Values from experiment

Task: give the experimental result for Ti (from heat capacity at T near half the Debye temperature, calorimetric).
Answer: Debye temperature 355 K

Q: What Debye temperature has been measured for RbBr (at T about half the Debye temperature, calorimetric)?
A: 130 K.

Task: give the experimental result for Si (from specific heat at this temperature, calorimetric, 100 K).
Answer: Debye temperature 572 K

Q: What Debye temperature has been measured for KBr (for T near half the Debye temperature, calorimetric)?
A: 180 K.

Q: What Debye temperature has been measured for Th (Grüneisen-Bloch, from a third of the characteristic temperature up to it, resistivity)?
A: 141 K.

Task: give the experimental result for Na (at T about half the Debye temperature, calorimetric).
Answer: Debye temperature 160 K

Task: give the experimental result for Re (hexagonal, determined at low temperature).
Answer: Debye temperature 416 K

Q: What Debye temperature has been measured for Ag (fcc)?
A: 227 K.

Task: give the experimental result for C (Fd-3m, diamond).
Answer: Debye temperature 2040 K

Task: give the experimental result for Pt (average over temperature range, calorimetric).
Answer: Debye temperature 225 K

Task: give the experimental result for FeS2 (determined at T near half the Debye temperature, calorimetric).
Answer: Debye temperature 630 K

Q: What Debye temperature has been measured for Sb (rhombohedral, mean characteristic temperature)?
A: 201 K.

Task: give the experimental result for Mg (low-temperature value).
Answer: Debye temperature 400 K

Task: give the experimental result for RbBr (Fm-3m, NaCl type, diffraction, 298 K).
Answer: Debye temperature 121 K

Task: give the experimental result for CsBr (Pm-3m, CsCl structure, near 0 K, elastic, 0 K).
Answer: Debye temperature 149.5 K

Q: What Debye temperature has been measured for Ne (solid, Debye fit where heat capacity is half the Dulong-Petit value, calorimetric)?
A: 63 K.

Q: What Debye temperature has been measured for Mo (calorimetric)?
A: 360 K.

Q: What Debye temperature has been measured for Fe (α, low-temperature limit, calorimetric, 0 K)?
A: 465 K.

Q: What Debye temperature has been measured for Nb3Ge (Pm-3n, A15, calorimetric)?
A: 302 K.

Q: What Debye temperature has been measured for Co (calorimetric, 0 to 4.5 K)?
A: 443 K.

Task: give the experimental result for SiO2 (low quartz, from averaged shear and compressional velocities, elastic).
Answer: Debye temperature 574 K

Task: give the experimental result for (Mo0.4Ru0.6)80P20 (amorphous, calorimetric).
Answer: Debye temperature 267 K

Q: What Debye temperature has been measured for ZrZn2 (amorphous, as-sputtered, sample 49, calorimetric)?
A: 180 K.

Q: What Debye temperature has been measured for Ca0.75Fe4Sb12 (Im-3, polycrystal, filled skutterudite, 99% dense, hand milled and hot pressed, elastic, 298 K)?
A: 300 K.

Task: give the experimental result for Ga.
Answer: Debye temperature 333 K

Task: give the experimental result for Pb (from heat capacity at T near the Debye temperature, calorimetric).
Answer: Debye temperature 88 K

Task: give the experimental result for BN (P63mc, wurtzite, 300 K).
Answer: Debye temperature 1400 K

Q: What Debye temperature has been measured for Cu (calculated from measured elastic constants, at 0 K, elastic, 0 K)?
A: 340.1 K.

Task: give the experimental result for Th (Debye fit near T/theta = 0.3, calorimetric).
Answer: Debye temperature 163 K

Task: give the experimental result for Ti0.615V0.385 (β, derived from measured elastic constants by VRH averaging, elastic).
Answer: Debye temperature 340 K

Task: give the experimental result for Ti (resistivity).
Answer: Debye temperature 342 K

Q: What Debye temperature has been measured for Gd0.7Ca0.3MnO3 (Pnma, polycrystal, orthorhombic, approximate, from low-temperature specific heat, calorimetric)?
A: 545 K.